Experimental results

composition & method & density [g/cm³] \\
\hline
Na (Im-3m, bcc) & experiment & 1.01 \\
SiO2 (amorphous, annealed glass, 298 K) & experiment & 2.2007 \\
ThO2 (288 K) & experiment & 9.876 \\
InP (F-43m) & experiment & 4.757 \\
MgSO4(H2O)6 (C2/c, hexahydrite, monoclinic, natural mineral specimen) & experiment & 1.756 \\
P4N4F8 (cyclic tetramer) & experiment & 2.239 \\
LiF (4 K) & experiment & 2.64 \\
H2O (ice XI) & experiment & 0.93 \\